Measured properties

When MgFe2O4 (powder, spinel, tetrahedral A site, average of distribution, fine-grained sol-gel powder, for Fe, 10 K) is measured, the hyperfine field is 51.3 T.